Measured properties

As measured, Li2SO4(H2O) (tensor component 22, along x2 axis, 298 K) is found to have a static permittivity of 10.3.
TiO2 (P42/mnm, rutile, approximate value, 298 K) was studied experimentally, and its static permittivity equals 110.
As measured, Sm2Ba0.9Sr0.1ZnO5 (ceramic, microwave frequency) is found to have a static permittivity of 23.
Ta2O5 (film, anodic oxidation) was studied experimentally, and its static permittivity equals 27.
KCl was studied experimentally, and its static permittivity equals 4.8.
Ba4(La0.42Sm0.5Bi0.08)9.333Ti18O54 (ceramic, microwave frequency) was studied experimentally, and its static permittivity equals 95.
As measured, SrGa2O4 (ceramic, microwave frequency, sintered at 1275 C) is found to have a static permittivity of 9.2.
As measured, SrTiO3 (perovskite, 77 K) is found to have a static permittivity of 1900.
As measured, Ba(Y0.5Ta0.5)O3 (ceramic, at 9.4 GHz) is found to have a static permittivity of 30.5.
SiO2 (quartz, free (constant stress), along a) was studied experimentally, and its static permittivity equals 4.5.
Al2O3 (ceramic, microwave, about 10 GHz) was studied experimentally, and its static permittivity equals 10.
As measured, BaTiO3 (tetragonal perovskite, approximate, below 100 MHz, 293 to 353 K) is found to have a static permittivity of 1200.
As measured, Ag3SbS3 (R3c, pyrargyrite, constant stress, in the basal plane) is found to have a static permittivity of 21.7.
Ba0.5Sr0.5Nb2O6 (tungsten bronze, along c) was studied experimentally, and its static permittivity equals 500.
As measured, Ba2Ti9O20 (ceramic, at about 4 GHz, commercial substrate) is found to have a static permittivity of 39.5.
As measured, (Bi0.5Na0.5)0.8(Bi0.5K0.5)0.2TiO3 (ceramic, poled, free (constant stress), eps33) is found to have a static permittivity of 1030.